Cu0.6831Ni0.3169 (293 K) by measurement -> resistivity 36.72 μΩ cm
Pd (673 K) by measurement -> resistivity 24.3 μΩ cm
Cu (polycrystal, annealed strip, 293 K) by measurement -> resistivity 1.68 μΩ cm
C6Ba (electrical conductivity, graphite intercalation compound, in the basal plane, 300 K) by measurement -> resistivity 3.85 μΩ cm
Sn (373 K) by measurement -> resistivity 15.314 μΩ cm
Co (293 K) by measurement -> resistivity 5.81 μΩ cm
Zr (P63/mmc, hcp, 300 K) by measurement -> resistivity 43.5 μΩ cm
Cr3C2 (Pnma, D5_10) by measurement -> resistivity 75 μΩ cm
Cu0.8Ni0.2 (80 K) by measurement -> resistivity 24 μΩ cm
Os (291 K) by measurement -> resistivity 9.45 μΩ cm
Co67Ni3Fe4Mo2B12Si12 (amorphous) by measurement -> resistivity 136 μΩ cm
TiB (rhombic) by measurement -> resistivity 40 μΩ cm
Pt (electrodeposit, 293 K) by measurement -> resistivity 10.58 μΩ cm
Fe0.65Co0.35 (Im-3m, bcc (A2), approximate) by measurement -> resistivity 8 μΩ cm
Zr (hexagonal) by measurement -> resistivity 41.7 μΩ cm
Fe (over 99.9% pure, 298 K) by measurement -> resistivity 9.9 μΩ cm
Bi (293 K) by measurement -> resistivity 106.9 μΩ cm
Cu0.284Ni0.716 (30 wt% Cu, 293 K) by measurement -> resistivity 41.79 μΩ cm
Ta (residual resistivity subtracted, 200 K) by measurement -> resistivity 8.6 μΩ cm
Sb (metallic) by measurement -> resistivity 40 μΩ cm
Na (298 K) by measurement -> resistivity 4.88 μΩ cm
Au0.99Ti0.01 (1 at.% impurity dissolved in Au) by measurement -> resistivity 15 μΩ cm
Nb (Im-3m, bcc, 293 K) by measurement -> resistivity 13.2 μΩ cm
Ni (Fm-3m, fcc, 73 K) by measurement -> resistivity 0.49 μΩ cm